Laboratory data

Q: What activation energy of diffusion has been measured for Nb0.012Ni0.988 (polycrystal, for Ni, 1303 to 1503 K)?
A: 61 kcal/mol.

Task: give the experimental result for Pu (polycrystal, δ, for Co, 617 to 699 K).
Answer: activation energy of diffusion 13 kcal/mol

Task: give the experimental result for Fe (Im-3m, alpha, for S, 1023 to 1173 K).
Answer: activation energy of diffusion 49 kcal/mol

Q: What activation energy of diffusion has been measured for Fe (polycrystal, γ, for C, 1173 to 1333 K)?
A: 32 kcal/mol.